{"formula": "InP (300 K)", "source": "measured", "electron affinity [eV]": 4.38}
{"formula": "InAs ((100) face, MBE-grown surface)", "source": "measured", "electron affinity [eV]": 5.05}